Q: What Schottky barrier for electrons has been measured for Si ((100) face, n-type Si, polycrystalline silicide, with TaSi2)?
A: 0.59 eV.

Q: What Schottky barrier for electrons has been measured for Si (n-type, approximate typical value, thin silicide layer forms at interface, with Pd)?
A: 0.74 eV.

Q: What Schottky barrier for electrons has been measured for Si ((111) face, clean cleaved surface, with Al)?
A: 0.7 eV.

Task: give the experimental result for Si ((100) face, n-type Si, polycrystalline metal, with Mo).
Answer: Schottky barrier for electrons 0.55 eV

Q: What Schottky barrier for electrons has been measured for Si (n-type, highest reported value, with ErSi2)?
A: 0.39 eV.

Q: What Schottky barrier for electrons has been measured for Si (n-type, with Cu)?
A: 0.66 eV.

Q: What Schottky barrier for electrons has been measured for SiC (film, (0001) face, 1.4e+18 carriers per cm³, 6H, n-type epilayer, Si-face, as-deposited Ti/TiN/Pt contact, with Ti)?
A: 0.82 eV.

Q: What Schottky barrier for electrons has been measured for Si (codeposited bcc alloy film contact, stable on annealing to near 500 C, approximate, with Ti0.8W0.2)?
A: 0.53 eV.

Q: What Schottky barrier for electrons has been measured for GaAs ((100) face, n-type, 5 A Se interlayer, with Pd)?
A: 0.94 eV.

Task: give the experimental result for ZnS (with In, 300 K).
Answer: Schottky barrier for electrons 1.5 eV

Q: What Schottky barrier for electrons has been measured for GaAs (ion-implanted layer, unannealed, ideality factor 1.45, with Ti)?
A: 0.71 eV.

Task: give the experimental result for CdS (with Pb, 300 K).
Answer: Schottky barrier for electrons 0.59 eV

Task: give the experimental result for GaAs ((100) face, epitaxial Al on arsenic-rich surface, ideality factor about 1.04, with Al).
Answer: Schottky barrier for electrons 0.66 eV

Q: What Schottky barrier for electrons has been measured for SiC (P63mc, 4H, n-type, before anneal, approximate, with Pt)?
A: 1.7 eV.

Q: What Schottky barrier for electrons has been measured for GaAs (film, (001) face, 2e+17 carriers per cm³, n-type, (4x6) Ga-rich surface, 4x6 interfacial superstructure, with Al)?
A: 0.79 eV.

Q: What Schottky barrier for electrons has been measured for Si ((111) face, n-type Si, polycrystalline metal, UHV cleaved, with Na, 197 K)?
A: 0.7 eV.

Task: give the experimental result for Si ((111) face, n-type Si, polycrystalline randomly oriented Ir, with Ir).
Answer: Schottky barrier for electrons 0.883 eV

Task: give the experimental result for Si (n-type, effective barrier after annealing at 650 C, with Al).
Answer: Schottky barrier for electrons 0.81 eV

Q: What Schottky barrier for electrons has been measured for ZnS (n-type, with Ag, 300 K)?
A: 1.65 eV.

Task: give the experimental result for CdS (n-type; average where reported values spread, with Pt, 300 K).
Answer: Schottky barrier for electrons 1.1 eV

Task: give the experimental result for InP (n-type, with Cu).
Answer: Schottky barrier for electrons 0.48 eV

Q: What Schottky barrier for electrons has been measured for Ta2O5 (amorphous, film, effective barrier, top interface, sputtered W on Ta2O5, with W)?
A: 0.88 eV.

Task: give the experimental result for Si ((111) face, flat-band barrier, vacuum-cleaved surface, with Pt).
Answer: Schottky barrier for electrons 0.82 eV

Q: What Schottky barrier for electrons has been measured for Ge (1e+17 carriers per cm³, n-type, SF6 plasma-passivated interface, with Ti)?
A: 0.31 eV.